Reported measurements

Measurements on W (Im-3m, bcc, low-temperature term of two-exponential fit, for W) yield a diffusion prefactor D0 of 0.04 cm²/s.

Measurements on Cu (for O, 1073 to 1273 K) yield a diffusion prefactor D0 of 0.00508 cm²/s.

Measurements on Tl (alpha, for Ag, along c, 350 to 480 K) yield a diffusion prefactor D0 of 0.027 cm²/s.

Measurements on Fe (α, for H) yield a diffusion prefactor D0 of 0.0014 cm²/s.

By experiment, one obtains for Fe (α (bcc), for H) a diffusion prefactor D0 of 0.001 cm²/s.

Measurements on CoO (self-diffusion in Co-deficient oxide at 0.2 atm O2, tracer value divided by correlation factor 0.78, for Co) yield a diffusion prefactor D0 of 0.005 cm²/s.

By experiment, one obtains for Fe0.4Pt0.6 (polycrystal, for Pt, 1053 to 1693 K) a diffusion prefactor D0 of 0.34 cm²/s.

By experiment, one obtains for Mo (Im-3m, bcc, for Mo) a diffusion prefactor D0 of 0.5 cm²/s.

Measurements on Sn (β, for Sn, along c) yield a diffusion prefactor D0 of 7.7 cm²/s.

Measurements on Cu0.804Ni0.093Zn0.103 (polycrystal, for Zn, 1023 to 1278 K) yield a diffusion prefactor D0 of 0.49 cm²/s.

Measurements on MgO (Fm-3m, rock salt, for O) yield a diffusion prefactor D0 of 4.3e-05 cm²/s.

By experiment, one obtains for Mn0.08Ti0.92 (β, interdiffusion, for Mn, 1103 to 1463 K) a diffusion prefactor D0 of 0.001 cm²/s.

Measurements on Fe (Im-3m, polycrystal, α, for P, 1133 to 1173 K) yield a diffusion prefactor D0 of 2.9 cm²/s.

By experiment, one obtains for Mo (for Y, 1473 to 1873 K) a diffusion prefactor D0 of 0.00018 cm²/s.

Measurements on Al (for Cu, 594 to 928 K) yield a diffusion prefactor D0 of 0.65 cm²/s.

Measurements on Fe (polycrystal, for C, 223 to 423 K) yield a diffusion prefactor D0 of 0.008 cm²/s.